Measured properties

| composition | reflectance [%], measured |
|---|---|
| Cu3Se2 (P-421m, at 640 nm, umangite, R1 of bireflectance pair) | 21 |